Values from experiment

formula & method & superconducting temperature [K] \\
\hline
Tl2Ba2CuO6 (p-type, unspecified oxygen excess) & experiment & 80 \\
La0.9Eu0.9Sr0.2CuO4 (ceramic, T*, onset, annealed in 400 atm oxygen, nominal composition) & experiment & 21.8 \\
Zn (EPT-76 temperature scale) & experiment & 0.851 \\
Ca3Ir4Sn13 (Pm-3n, cP40) & experiment & 7.1 \\
MgB2 (film, screen-painted B precursor film annealed in Mg vapor) & experiment & 35 \\
Nb0.986O0.014 (Im-3m, A2) & experiment & 8.2 \\
TaNb2HfZrTi (bcc, arc melted, nominal composition) & experiment & 7.85 \\
Ba0.7K0.3BiO3 & experiment & 30 \\
Cr0.7Ir0.3 (P63/mmc, hcp) & experiment & 0.76 \\
YBa2Cu2.85Ga0.15O7 (onset; nominal O7) & experiment & 75 \\
Sc2Fe3Si5 (P4/mnc, polycrystal, Sc2Fe3Si5 type) & experiment & 4.3 \\
Pb (zero magnetic field) & experiment & 7.19 \\
Tc & experiment & 7.86 \\
MoC (Fm-3m, B1 (NaCl type), about 10% nonmetal vacancies) & experiment & 14.3 \\
Tl2Ba2Ca0.95Y0.05Cu1.92Co0.08O8 (ceramic, Tl-2212, nominal cations) & experiment & 93 \\
Ta2Pd0.97S6 & experiment & 3.96 \\
In (pure crystalline metal) & experiment & 3.41 \\
Ru (inclusion in Sr2RuO4-Ru eutectic crystal) & experiment & 0.49 \\
Tl2CaBa2Cu2O8 (2122, pseudo-tetragonal, zero resistance, oxygen content 8+delta) & experiment & 100 \\
MoN (hexagonal) & experiment & 14.8 \\
YBa2Cu3O6.96 (ceramic, from critical power-law fit above Tc) & experiment & 92.14 \\
K1.5Rb1.5C60 (fcc) & experiment & 22.2 \\
BaPb0.75Bi0.25O3 (approximate, maximum of the solid solution series) & experiment & 12 \\
Bi2Sr2Ca2Cu3O10 (Ccc2, nominal oxygen content) & experiment & 110 \\
(Hg0.5Tl0.5)2Ba2Ca2Cu3O10 (2223, annealed in 5% H2/Ar, nominal oxygen content) & experiment & 120 \\
Nb (bcc) & experiment & 9.46 \\
Os2Y (C14) & experiment & 4.7 \\
CHf0.25Mo0.75 & experiment & 6 \\
NbS2 (P63/mmc, 2H) & experiment & 6 \\
BaFe1.92Co0.08As2 (at zero applied pressure) & experiment & 11 \\
Al (film, 150 nm thick film) & experiment & 1.21 \\
Tc0.9627Fe0.0373 (hcp) & experiment & 4.9 \\